Laboratory data

| formula | electron affinity [eV], experimental |
|---|---|
| CdSnAs2 | 4.9 |
| Ga2O3 (C2/m, β) | 3.5 |
| Ne (solid, from electron ground-state energy V0 relative to vacuum, 24 K) | -1.1 |
| TiO2 (I41/amd, anatase) | 4.2 |
| ZnSnP2 | 4.2 |
| In0.53Ga0.47As | 4.6 |
| AlSb | 3.6 |
| ZnO (from conduction band minimum versus vacuum) | 4.2 |
| V2O5 | 6.5 |
| SiC (6H) | 3.5 |
| KCl (additively coloured crystal with K colloids, 300-450 C, assuming metal work function 2.2 eV) | 0.38 |
| GaN | 4.1 |